Values from experiment

Experiment gives Na2SO4 (273 K) a heat capacity of 120 J/(mol K). Experiment gives Dy (P63/mmc, A3 (hcp), 298 K) a heat capacity of 28.17 J/(mol K). Experiments find that As4Se4 (from fit to measurements over 300-540 K, 298.15 K) has a heat capacity of 196.6 J/(mol K). Experiment gives NbC (296.11 K) a heat capacity of 36.74 J/(mol K). Experiments find that Ce2S3 (I-43d, D7_3 type, cubic, 298 K) has a heat capacity of 128.7 J/(mol K). Experiments find that CdSe (α, 298 K) has a heat capacity of 49.43 J/(mol K). Experiment gives Rh (fcc, 293 K) a heat capacity of 25.5 J/(mol K). Experiment gives Li (Im-3m, bcc, 298 K) a heat capacity of 22.9 J/(mol K).